Pb (high-angle) by measurement -> grain-boundary energy 0.2 J/m²
Fe (general grain boundary) by measurement -> grain-boundary energy 0.78 J/m²
Al by measurement -> grain-boundary energy 0.32 J/m²
Al (fcc, coherent twin boundary) by measurement -> grain-boundary energy 0.075 J/m²
Ag (incoherent twin boundary) by measurement -> grain-boundary energy 0.13 J/m²
Co (polycrystal, average high-angle boundaries, 1627 K) by measurement -> grain-boundary energy 0.65 J/m²
Ni (coherent {111} twin boundary, in vacuum, 1273 K) by measurement -> grain-boundary energy 0.026 J/m²
Fe (γ, 1623 K) by measurement -> grain-boundary energy 0.76 J/m²
Au by measurement -> grain-boundary energy 0.36 J/m²
Cu (general grain boundaries, approximate value) by measurement -> grain-boundary energy 0.65 J/m²
Ni (grain boundary, generally at elevated temperature) by measurement -> grain-boundary energy 0.87 J/m²
Au (polycrystal, large-angle boundary, free energy) by measurement -> grain-boundary energy 0.36 J/m²